Values from experiment

| compound | cohesive energy [kJ/mol], experimental |
|---|---|
| Zr (standard enthalpy of atomisation) | 611 |
| AuBr | 494 |
| Mo (bcc, atomization enthalpy at 298.15 K, not 0 K, 298.15 K) | 658.1 |
| Po (enthalpy of atomization from standard state, 298 K) | 142 |
| W (heat of sublimation) | 851 |
| Al (enthalpy of atomization at 298 K, 298 K) | 330 |
| SO3 (enthalpy of atomisation at 298 K, 298 K) | 1480.8 |
| Ag (standard sublimation enthalpy to atoms) | 285 |